Values from experiment

By experiment, one obtains for Bi0.4Pb0.6Ga0.16Fe0.24Ti0.6O3 (ceramic) a ferroelectric Curie temperature of 572 °C.

By experiment, one obtains for (Na0.5Bi0.5)0.94Ba0.06TiO3 (ceramic, sintered in nitrogen) a ferroelectric Curie temperature of 248 °C.

Measurements on Pb(Zr0.51Ti0.49)O3 (ceramic, mixed oxide, PbO precursor) yield a ferroelectric Curie temperature of 397 °C.

By experiment, one obtains for Pb(Yb0.5Nb0.5)0.55Ti0.45O3 a ferroelectric Curie temperature of 325 °C.

By experiment, one obtains for Ba0.98Ca0.02Zr0.02Ti0.98O3 (orthorhombic-tetragonal coexistence, with 0.3 mol% MnO2 added) a ferroelectric Curie temperature of 120 °C.

By experiment, one obtains for LiKSr4Nb10O30 a ferroelectric Curie temperature of 145 °C.

Measurements on Pb(Zr0.51Ti0.49)O3 (ceramic, mixed oxide, Pb3O4 precursor) yield a ferroelectric Curie temperature of 400 °C.

Measurements on Pb3NiNb2O9 (perovskite, relaxor, permittivity maximum) yield a ferroelectric Curie temperature of -120 °C.

Measurements on Bi0.5Na0.5TiO3 (perovskite) yield a ferroelectric Curie temperature of 320 °C.

By experiment, one obtains for Pb0.92La0.08(Zr0.65Ti0.35)0.98O3 (ceramic) a ferroelectric Curie temperature of 130 °C.

By experiment, one obtains for Pb(Zn0.3183Nb0.6367Ti0.045)O3 (Fe-doped) a ferroelectric Curie temperature of 143 °C.

By experiment, one obtains for BaBi4Ti4O15 a ferroelectric Curie temperature of 410 °C.